Laboratory data

composition	unit cell (experimental)
U2O5 (hexagonal)	a = 3.996 Å, c = 4.117 Å
HfCl (R-3m, ZrCl type)	a = 3.377 Å, c = 26.65 Å
NbC0.77 (fcc)	a = 4.428 Å
Yb5In2Sb6 (orthorhombic)	b = 22.985 Å
Fe2N (ε)	a = 2.76 Å, c = 4.42 Å
Al75Mo11Ni14 (orthorhombic)	a = 10.054 Å, b = 15.288 Å, c = 8.519 Å
Be2SiO4 (R-3, phenacite, 298 K)	a = 12.472 Å, c = 8.252 Å
NaRbS (P4/nmm, PbFCl type)	a = 4.696 Å, c = 7.559 Å